Measured properties

[experimental] BN (P63/mmc, hexagonal (graphite-like), 300 K): Debye temperature = 400 K
[experimental] Fe (at T about half the Debye temperature, calorimetric): Debye temperature = 460 K
[experimental] Cu0.5Ti0.5 (amorphous, melt-spun ribbon, from low-temperature T^3 term, calorimetric): Debye temperature = 326 K
[experimental] Li (Im-3m, bcc): Debye temperature = 344 K
[experimental] Al (approximate high-temperature limit, calorimetric): Debye temperature = 418 K
[experimental] BN (hexagonal, two-dimensional Debye model, below about 66 K, calorimetric): Debye temperature = 598 K
[experimental] Fe (from elastic constants extrapolated to 0 K, elastic): Debye temperature = 468 K
[experimental] V3Ge (calorimetric): Debye temperature = 392 K
[experimental] Be: Debye temperature = 1374 K
[experimental] Os (hexagonal, approximate): Debye temperature = 500 K
[experimental] AlPO4 (α-quartz type, elastic, 298 K): Debye temperature = 492.5 K
[experimental] Mg (from low-temperature heat capacity fit, calorimetric): Debye temperature = 403 K
[experimental] KCl0.2Br0.8 (calorimetric): Debye temperature = 180 K
[experimental] Al (calorimetric): Debye temperature = 430 K
[experimental] Li (extrapolated to 0 K, calorimetric, 0 K): Debye temperature = 369 K
[experimental] Au (polycrystal, from room-temperature elastic constants, elastic, 298 K): Debye temperature = 166 K
[experimental] Xe (solid, low-temperature limit, near 0 K, calorimetric): Debye temperature = 64 K
[experimental] C (Fd-3m, diamond, approximate value): Debye temperature = 2000 K
[experimental] USn3 (Pm-3m, Cu3Au type, calorimetric): Debye temperature = 195 K
[experimental] Li (from heat capacity at T via T^3 law, calorimetric, 15 K): Debye temperature = 328 K
[experimental] RbI: Debye temperature = 119 K
[experimental] Ti0.45Nb0.55 (read from smoothed curve through measured alloy data, calorimetric): Debye temperature = 240 K
[experimental] Gd (calorimetric): Debye temperature = 182 K
[experimental] Be (fitted to heat capacity near half the Dulong-Petit value, calorimetric): Debye temperature = 1000 K